Task: give the experimental result for Zn0.73Mg0.16Mn0.08Fe0.99(SO4)2.04(OH)0.82(H2O)7 (zincobotryogen, natural crystal, microprobe composition).
Answer: unit cell a = 10.504 Å, b = 17.801 Å, c = 7.126 Å

Q: What unit cell has been measured for Mn4B (orthorhombic)?
A: a = 14.53 Å, b = 7.293 Å, c = 4.209 Å.

Task: give the experimental result for YbAs2Se4 (orthorhombic).
Answer: unit cell a = 11.34 Å, b = 13.04 Å, c = 3.98 Å

Task: give the experimental result for Tl (P63/mmc, α-hcp, along a).
Answer: unit cell a = 3.456 Å

Task: give the experimental result for Ti3Al (P63/mmc, powder, D0_19, 25.5 at.% Al).
Answer: unit cell a = 5.798 Å, c = 4.641 Å

Q: What unit cell has been measured for Ni(OH)2?
A: a = 3.117 Å, c = 4.595 Å.

Q: What unit cell has been measured for FeSO4(H2O)7 (melanterite)?
A: a = 14.077 Å, b = 6.509 Å, c = 11.054 Å.

Q: What unit cell has been measured for Ta (bcc)?
A: a = 3.298 Å.

Task: give the experimental result for AlCo (Pm-3m, CsCl type).
Answer: unit cell a = 2.857 Å

Task: give the experimental result for In(PO3)3 (monoclinic, cell with a = 1087.6 pm).
Answer: unit cell b = 19.581 Å, c = 9.658 Å

Q: What unit cell has been measured for Ca2SiO4 (α'_H, stabilized with P2O5, 1473 K)?
A: a = 9.49 Å, b = 5.59 Å, c = 6.85 Å.

Task: give the experimental result for NaSb(OH)6 (P42/n, tetragonal).
Answer: unit cell a = 8.01 Å, c = 7.88 Å